Experimental results

Measurements on LiF (Fm-3m, B1) yield a bulk modulus of 64 GPa.
By experiment, one obtains for LiCl (Fm-3m, rock salt, from stiffness constants) a bulk modulus of 32 GPa.
Measurements on Fe (P63/mmc, ϵ (hcp), high-pressure phase, extrapolated to zero pressure, centroid of several studies, 300 K) yield a bulk modulus of 172 GPa.
Measurements on Mg1.75SiH0.5O4 (hydrous wadsleyite, isothermal, pressure derivative fixed at 4) yield a bulk modulus of 153 GPa.